Laboratory data

| composition | unit cell, measured |
|---|---|
| Y2Fe17H2.7 (P63/mmc, Th2Ni17 type) | a = 8.54 Å, c = 8.29 Å |
| Sr (Im-3m, γ, bcc, 901 K) | a = 4.87 Å |
| Fe2O3 (maghemite, nanocrystalline porous pellet) | a = 8.35 Å |
| MoO3 (orthorhombic) | a = 3.96 Å, b = 13.86 Å, c = 3.7 Å |
| Sc2S3 (orthorhombic, vacancy-ordered NaCl type) | a = 10.41 Å, b = 22.05 Å, c = 7.38 Å |
| KMnF4(H2O) (C2/c setting, 298 K) | a = 13.89 Å |
| CsBr | a = 4.29 Å |
| Ag0.82La3GeS7 (hexagonal, along a) | a = 10.41 Å |
| YBa2Cu2.7Ga0.3O6.97 (tetragonal 1-2-3) | a = 3.86 Å, c = 11.7 Å |
| Ti (β, bcc) | a = 3.32 Å |
| PrCr3S6 (orthorhombic) | a = 13.05 Å, b = 11.2 Å, c = 10.65 Å |
| La2Ba2Cu2Sn2O11 (quadruple perovskite) | a = 3.99 Å |
| Cu2MnGeSe4 (orthorhombic) | a = 7.98 Å |
| CrNbO4 (P42/mnm, rutile type) | a = 4.64 Å, c = 3 Å |
| CaFeF5 (orthorhombic) | a = 20.57 Å, b = 10.08 Å, c = 7.58 Å |
| Na3Ca4Al11Si85O192(H2O)60 (mutinaite) | a = 20.22 Å, b = 20.05 Å, c = 13.49 Å |